Reported measurements

| composition | work function [eV], measured |
|---|---|
| C (thermionic (Richardson) value with fitted prefactor) | 4.5 |
| LaB6 (ceramic, Richardson work function) | 2.4 |
| HfC (298 K) | 3.47 |
| Cu (film, polycrystalline film) | 4.5 |
| Ag (Fm-3m, fcc) | 4.26 |
| Ag (film, as-deposited sputtered film) | 4.26 |
| Tm (P63/mmc, hcp) | 3.12 |
| Cr (clean surface) | 4.6 |
| Al (Fm-3m, (110) face, fcc) | 4.06 |
| Nb (Richardson plot value with fitted A, 1438 to 1980 K) | 4.02 |
| GaAs ((100) face, n-type, Si-doped 1e18 cm-3, Ga-rich c(8x2) surface) | 4.6 |
| Al (film, metal gate) | 4.13 |
| MoO2 | 5.9 |
| W | 4.6 |
| K (Im-3m, film, (110) face, bcc, deposited on W(110), face not verified) | 2.55 |
| ScB2 (effective work function, 1600 K) | 3.76 |